Laboratory data

- PuCl3: heat of fusion (experimental) 15.2 kcal/mol
- Fe: heat of fusion (experimental) 3.7 kcal/mol
- Br2 (orthorhombic): heat of fusion (experimental) 2.52 kcal/mol
- PbCl2: heat of fusion (experimental) 5.7 kcal/mol
- PH3 (I): heat of fusion (experimental) 0.27 kcal/mol
- P4O6: heat of fusion (experimental) 3.36 kcal/mol
- EuPb3 (Pm-3m, AuCu3 type): heat of fusion (experimental) 12.25 kcal/mol
- Na2TiO3 (SOL-B): heat of fusion (experimental) 16.8 kcal/mol
- V2O4 (I): heat of fusion (experimental) 27.21 kcal/mol
- CrSi2: heat of fusion (experimental) 30.6 kcal/mol
- EuSn3 (Pm-3m, AuCu3 type): heat of fusion (experimental) 10.14 kcal/mol
- KOH (I): heat of fusion (experimental) 1.8 kcal/mol
- H2S: heat of fusion (experimental) 0.5687 kcal/mol
- PuBr3: heat of fusion (experimental) 13.4 kcal/mol
- AgCl: heat of fusion (experimental) 2.9 kcal/mol
- Bi2Te3: heat of fusion (experimental) 29 kcal/mol